Some typical values of the forbidden gap are 2.85 eV for Na4MgSi2Se6 and 7.5 eV for sodium bromide.